Values from experiment

- Pb8OCl6(As2O5)2 (P21/c, at 589 nm, gebhardite, greatest principal value): refractive index (experimental) 2.1
- KMg3AlSi3O10F2 (at 589 nm, phlogopite, synthetic F end member, greatest principal value): refractive index (experimental) 1.5
- AlO(OH) (at 589 nm, boehmite, greatest principal value): refractive index (experimental) 1.7
- NaAlSi2O6 (polycrystal, at 589 nm, jadeite): refractive index (experimental) 1.7